- Fe0.940Si0.060 (adiabatic, 298 K): elastic constant C12 (measured) 136 GPa
- Rb (cubic, 298 K): elastic constant C12 (measured) 2.44 GPa
- V (Im-3m, bcc, 298 K): elastic constant C12 (measured) 118.7 GPa
- NaF (4 K): elastic constant C12 (measured) 22.9 GPa
- LaF3 (298 K): elastic constant C12 (measured) 88 GPa
- Al (fcc, 298 K): elastic constant C12 (measured) 62.2 GPa
- BaMgF4 (293 K): elastic constant C12 (measured) 28.7 GPa
- InSb (cubic, 298 K): elastic constant C12 (measured) 36.7 GPa
- Fe (α): elastic constant C12 (measured) 141 GPa
- InP (F-43m, zinc-blende, average of three measurements, 298 K): elastic constant C12 (measured) 57.3 GPa
- Kr (Fm-3m, fcc, first sound, 114 K): elastic constant C12 (measured) 1.725 GPa
- W (cubic, 773 K): elastic constant C12 (measured) 203.56 GPa
- W (bcc): elastic constant C12 (measured) 198 GPa
- CsCl (cubic, 298 K): elastic constant C12 (measured) 8.82 GPa
- (ZrO2)0.8(Y2O3)0.2 (cubic): elastic constant C12 (measured) 117 GPa
- Cu (Fm-3m, A1, adiabatic, 298 K): elastic constant C12 (measured) 121.4 GPa